compound & method & magnetic order \\
\hline
Nd0.5Sr0.5MnO3 (CE-type, charge/orbital ordered, zero field) & experiment & antiferromagnetic \\
EuO (oxygen-deficient, below insulator-metal transition) & experiment & ferromagnetic \\